How wide is the band gap in ruthenium ditelluride? It's 0.25 eV.

What is the band gap of URu4B4? It has none, as it is a metal.